Laboratory data

As measured, GaAs (zincblende, direct) is found to have a band gap of 1.52 eV.

As measured, CdSe (direct, 0 K) is found to have a band gap of 1.85 eV.

As measured, GaN (P63mc, wurtzite, bulk material) is found to have a band gap of 3.4 eV.

ZnS (β) was studied experimentally, and its band gap equals 3.66 eV.